compound	band gap (experimental) [eV]
Al2Te3 (hexagonal)	2.5
Cu3BiS3 (wittichenite)	1.2
Sb2S3 (Pnma, direct, 298 K)	1.78
InAs (film, excitonic gap (free exciton-polariton peak), exciton binding energy not added, photoluminescence, 1.4 K)	0.42
K2Sn2S8 (monoclinic)	2.08
CeO2 (approximate, O 2p to empty Ce 4f)	3.0
SiC (indirect)	3.0
ZnS (direct, 300 K)	3.54
ZnSe (F-43m, zincblende, 0 K)	2.82
GaAs (F-43m, zincblende)	1.5
BN (hexagonal, indirect, approximate)	6.0
CsBr (Pm-3m, CsCl type, mostly low-temperature values)	7.3
HfO2 (300 K)	5.3
TlPbI3	2.3
K2BaSnS4 (trigonal)	3.09
ZnS (F-43m, sphalerite, approximate)	3.7
Mg0.62Zn0.38O (cubic)	5.4
InAs (approximate)	0.4
SrSnO3 (approximate value)	4.0
ZnSe (direct, low temperature)	2.82
InSb (77 K)	0.24
Al0.5In0.5P (indirect, 300 K)	2.35
SiC (P63mc, 4H)	3.27
AuSe (β, bulk)	0.7